Reported measurements

Researchers measured Ba0.4Sr0.6TiO3 (powder, cubic, X-ray density) and found that its density is 5.51 g/cm³.

When K2SiF6 (cubic hieratite) is measured, the density is 2.7 g/cm³.

Researchers measured GdVO4 (I41/amd, zircon) and found that its density is 5.48 g/cm³.

When CsI (Pm-3m, CsCl type, 300 K) is measured, the density is 4.537 g/cm³.

Researchers measured Ag7PbP3S12 (hexagonal, calculated from X-ray cell, 485 K) and found that its density is 4.766 g/cm³.

Researchers measured BaF2 (293 K) and found that its density is 4.884 g/cm³.

Researchers measured CdCr2O4 (Fd-3m, spinel) and found that its density is 5.89 g/cm³.

Researchers measured (Na2O)6(P2O5)(V2O5)3(MoO3)15(H2O)48 (printed as specific gravity) and found that its density is 2.4856 g/cm³.

When ThPb3 (Pm-3m, powder, L12, 298 K) is measured, the density is 12.38 g/cm³.

When Pu (P21/m, α monoclinic, 298 K) is measured, the density is 19.85 g/cm³.

Researchers measured SmS and found that its density is 5.69 g/cm³.

Researchers measured Rh50Al44Cu6 (Pm-3m, CsCl-type B2) and found that its density is 8.4 g/cm³.

When Al2SiO5 (sillimanite, from specific gravity) is measured, the density is 3.2 g/cm³.

Researchers measured Al6Si2O13 (ceramic, mullite, true density) and found that its density is 3.03 g/cm³.

Researchers measured (HgI2)5(MnI2)3(H2O)20 (printed as specific gravity) and found that its density is 3.8 g/cm³.

Researchers measured ZrO2 (tetragonal, approximate, depends on stabiliser content) and found that its density is 6.1 g/cm³.